{"formula": "CaZnAsO4(OH) (P212121, at 589 nm, austinite, least principal value)", "source": "measured", "refractive index": 1.759}
{"formula": "SrF2 (film, at 10000 nm, e-beam evaporated)", "source": "measured", "refractive index": 1.3}
{"formula": "(ZrO2)0.88(Y2O3)0.12 (at 633 nm, cubic, 77 K)", "source": "measured", "refractive index": 2.1546}
{"formula": "VF3 (at 589 nm, along c)", "source": "measured", "refractive index": 1.544}
{"formula": "GeS (extrapolated to infinite wavelength, least principal value)", "source": "measured", "refractive index": 3.176}
{"formula": "MoS2 (molybdenite, in the basal plane)", "source": "measured", "refractive index": 4.336}
{"formula": "YVO4 (I41/amd, at 1064 nm, zircon, Nd-doped, along c)", "source": "measured", "refractive index": 2.168}
{"formula": "Al2O3 (R-3c, at 589 nm, corundum, single listed index)", "source": "measured", "refractive index": 1.77}